Measured properties

Task: give the experimental result for Ti0.95Fe0.05 (β, chemical diffusion, for Fe, 1173 to 1573 K).
Answer: activation energy of diffusion 188.6 kJ/mol

Task: give the experimental result for Be (for Fe, 973 to 1349 K).
Answer: activation energy of diffusion 217 kJ/mol

Task: give the experimental result for W (chemical diffusion, for N, 1673 to 2473 K).
Answer: activation energy of diffusion 119 kJ/mol

Q: What activation energy of diffusion has been measured for Nb (for C, 1203 to 2073 K)?
A: 159 kJ/mol.

Task: give the experimental result for Ni (for H).
Answer: activation energy of diffusion 40 kJ/mol

Task: give the experimental result for Pb (for Pb, 450 to 600 K).
Answer: activation energy of diffusion 102 kJ/mol

Q: What activation energy of diffusion has been measured for Cu0.834Sn0.166 (polycrystal, for Sn, 811 to 998 K)?
A: 118 kJ/mol.

Task: give the experimental result for Ge (for He, 900 to 1200 K).
Answer: activation energy of diffusion 68 kJ/mol

Task: give the experimental result for Au (polycrystal, for Al, 773 to 1223 K).
Answer: activation energy of diffusion 143.6 kJ/mol

Q: What activation energy of diffusion has been measured for Mo (for C, 1533 to 2283 K)?
A: 139 kJ/mol.

Task: give the experimental result for SiO2 (amorphous, fused silica, 18O tracer, enriched SiO2 glass couple, for O, 1173 to 1473 K).
Answer: activation energy of diffusion 280 kJ/mol

Q: What activation energy of diffusion has been measured for FeAl (Pm-3m, B2, for Ni)?
A: 284 kJ/mol.